Measured properties

C (amorphous, film, ta-C, tetrahedral amorphous carbon, 80-88% sp3, hydrogen-free) was studied experimentally, and its optical gap equals 2.5 eV.

As measured, AgInSe2 (film, n-type, electrodeposited film) is found to have an optical gap of 1.2 eV.

LiNbO3 (optical absorption) was studied experimentally, and its optical gap equals 3.8 eV.

As measured, MoTe2 (monolayer, approximate optical transition energy) is found to have an optical gap of 1.1 eV.

As measured, CdS (film, mixed cubic-hexagonal polytype, chemical bath deposition, heated with NaCl coating, optical transmission/reflectance) is found to have an optical gap of 2.4 eV.

As measured, ZnO (film, epitaxial film, transmission and reflection) is found to have an optical gap of 3.3 eV.

As measured, CeO2 (powder, Tauc plot, UV-vis diffuse reflectance, 298 K) is found to have an optical gap of 3.0 eV.

As measured, CdDy2S4 (approximate, optical absorption) is found to have an optical gap of 2.5 eV.